compound	superconducting temperature (experimental) [K]
YBa2Cu3O6.85 (orthorhombic Y-123, optimum oxygen content)	94
LaRu4P12 (filled skutterudite)	7.2
U0.978Ba0.022Be13	0.8
LuNi2B2C (I4/mmm, LuNi2B2C type)	16